By experiment, one obtains for Fe0.971Si0.029 (1.5 wt% Si, 273 K) a thermal conductivity of 32.2 W/(m K). By experiment, one obtains for BeO (1273 K) a thermal conductivity of 30 W/(m K). Measurements on Ti4AlN2.9 (lattice part, 1300 K) yield a thermal conductivity of 10 W/(m K). By experiment, one obtains for K2Bi6.4Sb1.6Se13 (oriented ingot, normal to needle direction, along perpendicular to b, 298 K) a thermal conductivity of 0.64 W/(m K). Measurements on Sr3Y(BO3)3 (Yb-doped laser crystal) yield a thermal conductivity of 1.8 W/(m K). Measurements on W2B5 (ceramic, pressed and sintered, density 11.0 g/cm3, 298 K) yield a thermal conductivity of 32 W/(m K). By experiment, one obtains for BN (pyrolytic, parallel to layers, 95.6% dense, in the basal plane, 200 K) a thermal conductivity of 480 W/(m K). Measurements on CaSiO3 (ceramic, wollastonite) yield a thermal conductivity of 2.6 W/(m K). Measurements on Se (undoped, 298 K) yield a thermal conductivity of 2 W/(m K). By experiment, one obtains for Al2O3 (ceramic, approximate, sintered, 298 to 573 K) a thermal conductivity of 30 W/(m K). Measurements on S (rhombic, 293 K) yield a thermal conductivity of 0.272 W/(m K). By experiment, one obtains for Os (polycrystal, 600 K) a thermal conductivity of 87 W/(m K). By experiment, one obtains for Ta (bcc, 298 K) a thermal conductivity of 58 W/(m K). Measurements on SrTiO3 (lattice part, 1000 K) yield a thermal conductivity of 3.1 W/(m K). By experiment, one obtains for PrB6 (Pm-3m, CaB6 type) a thermal conductivity of 41 W/(m K). By experiment, one obtains for ThO2 (Fm-3m, fluorite) a thermal conductivity of 10 W/(m K). Measurements on ZnSnAs2 (298 K) yield a thermal conductivity of 7.4 W/(m K). By experiment, one obtains for TiC (typical value, 373.2 K) a thermal conductivity of 32 W/(m K). Measurements on SiO2 (quartz, in the basal plane, 195 K) yield a thermal conductivity of 10.1 W/(m K). Measurements on Li0.5Fe2.5O4 (inverse spinel, approximate, 298 K) yield a thermal conductivity of 6.28 W/(m K). Measurements on SiO2 (amorphous, fused quartz, 314 K) yield a thermal conductivity of 1.18 W/(m K). Measurements on AlN (bulk, highest reported value, 298 K) yield a thermal conductivity of 340 W/(m K). Measurements on ZrC yield a thermal conductivity of 20.61 W/(m K). By experiment, one obtains for Mg (200 K) a thermal conductivity of 159 W/(m K).